Values from experiment

When ZnS (transparent region) is measured, the refractive index is 2.3.
Researchers measured Al2(SO4)3(H2O)17 (at 589 nm, alunogen, least principal value) and found that its refractive index is 1.474.
Researchers measured Ba2Al2O5(H2O)5 (at 589 nm, least principal value) and found that its refractive index is 1.642.
Researchers measured CaTiSiO5 (C2/c, at 656.3 nm, titanite, middle principal value) and found that its refractive index is 1.8813.
When Mn3O4 (I41/amd, at 671 nm, hausmannite, natural, Batesville sample, along c) is measured, the refractive index is 2.15.
When MnSO4(H2O) (at 589 nm, in white light, greatest principal value) is measured, the refractive index is 1.632.
Researchers measured CaMg(CO3)2 (at 589 nm, dolomite, in the basal plane) and found that its refractive index is 1.679.
When BaSi2O4(OH)2(H2O)2 (P21/c, at 589 nm, krauskopfite, least principal value) is measured, the refractive index is 1.574.
Researchers measured MnS (at 671 nm, alabandite) and found that its refractive index is 2.7.
When Mg3SiO4F2 (at 589 nm, norbergite, middle principal value) is measured, the refractive index is 1.552.
Researchers measured ZnSiAs2 (at 1600 nm, in the basal plane, 298 K) and found that its refractive index is 3.2593.
When GaAs (at 5000 nm) is measured, the refractive index is 3.2975.
Researchers measured K2La(NO3)5(H2O)2 (at 365 nm, least principal value) and found that its refractive index is 1.5297.
Researchers measured BaCe(CO3)2F (at 589 nm, along c) and found that its refractive index is 1.603.
When HgS (at 590 nm, cinnabar, along c) is measured, the refractive index is 3.256.
Researchers measured SrNi(CN)4(H2O)5 (at 589 nm, greatest principal value) and found that its refractive index is 1.6235.
When BaAl3(AsO4)(SO4)(OH)6 (R-3m, at 589 nm, weilerite, along c) is measured, the refractive index is 1.698.
Researchers measured Fe2(SO4)3(H2O)9 (at 589 nm, coquimbite, in the basal plane) and found that its refractive index is 1.539.
Researchers measured ZnS (P63mc, at 589 nm, wurtzite, along c) and found that its refractive index is 2.38.
When Te (film, at 720 nm) is measured, the refractive index is 4.5.
Researchers measured MnO (at 589 nm, cubic) and found that its refractive index is 2.16.
When PbSO4 (Pnma, at 430.8 nm, anglesite, greatest principal value, 293 K) is measured, the refractive index is 1.9306.
Researchers measured Dy2O3 (Ia-3, at 589 nm, C) and found that its refractive index is 1.974.
When MgAl2O4 (Fd-3m, at 589 nm, spinel) is measured, the refractive index is 1.715.
When CsCl is measured, the refractive index is 1.645.
When KB5O8(H2O)4 (Aea2, at 589 nm, santite, middle principal value) is measured, the refractive index is 1.435.
Researchers measured BaTiSi3O9 (benitoite, mean of principal indices) and found that its refractive index is 1.77.
Researchers measured Si (at 653 nm) and found that its refractive index is 3.847.
Researchers measured VO2 (film, at 1500 nm, monoclinic, semiconducting phase, CVD at 525 °C, 0.6 L/min O2, 298 K) and found that its refractive index is 2.843.
When Pu (at 546.1 nm, δ) is measured, the refractive index is 2.07.
When Y2Ge2O7 (at 589 nm, greatest principal value) is measured, the refractive index is 1.84.
Researchers measured PbCO3 (at 589 nm, cerussite) and found that its refractive index is 2.08.